What is the band gap of MoC0.5? It has none, as it is a metal. Ti₃GeC₂ is metallic, so its band gap is 0 eV.